Values from experiment

- BeO (ceramic, commercial substrate ceramic, 99.5 wt% BeO): static permittivity (experimental) 6.7
- HfO2 (film, 56 nm film, laser ablated, max 200 C, approximate): static permittivity (experimental) 18.5
- CdS (constant stress (unclamped), along c): static permittivity (experimental) 10.3
- BaZr0.30Ti0.70O3 (film, perovskite, polycrystalline 0.4 um film on Pt/Ti/SiO2/Si, zero field, low frequency, 293 K): static permittivity (experimental) 485